- KMg3(AlSi3O10)(OH)2 (at 589 nm, phlogopite): refractive index (experimental) 1.6
- Si3N4 (amorphous, film, stoichiometric): refractive index (experimental) 2
- NaBePO4 (at 589 nm, beryllonite): refractive index (experimental) 1.6
- K2S4O6 (Cc, at 656 nm, monoclinic, greatest principal value): refractive index (experimental) 1.6